Laboratory data

Q: What heat capacity has been measured for CuFeS2 (chalcopyrite, 292 to 323 K)?
A: 100 J/(mol K).

Task: give the experimental result for SiC (cubic, 298 K).
Answer: heat capacity 27 J/(mol K)

Q: What heat capacity has been measured for SrCO3 (298 K)?
A: 81 J/(mol K).

Q: What heat capacity has been measured for Li (293 K)?
A: 23 J/(mol K).